Measured properties

LaB4 (P4/mbm, UB4 type) | experimental | density 5.44 g/cm³
Ag6Si2O7 (P2/c, monoclinic) | experimental | density 6.58 g/cm³
H2O (ice, approximate) | experimental | density 0.92 g/cm³
CsInSnS4 (β, cubic, calculated from X-ray cell) | experimental | density 3.85 g/cm³
Cr3C2 (directly measured density) | experimental | density 6.68 g/cm³
Ag2In2SiSe6 (monoclinic, calculated from X-ray cell) | experimental | density 5.5941 g/cm³
Mn2O3 (Ia-3, bixbyite, Tl2O3 type, 298 K) | experimental | density 5.032 g/cm³
Pt0.798Ir0.202 (polycrystal, annealed, Pt-20 wt% Ir) | experimental | density 21.63 g/cm³
Na2SO3 (given as specific gravity) | experimental | density 2.633 g/cm³
BaGeS3 (orthorhombic, calculated from X-ray cell) | experimental | density 3.83 g/cm³
Bi12TiO20 | experimental | density 9.1 g/cm³
As2O3 (cubic) | experimental | density 3.86 g/cm³
Nd2S3 (Pnma) | experimental | density 5.487 g/cm³
(NH4)2PtI6 (cubic) | experimental | density 4.61 g/cm³
CsCaBr3 (Eu2+-doped) | experimental | density 3.72 g/cm³
ZnO (P63mc, wurtzite, 298 K) | experimental | density 5.675 g/cm³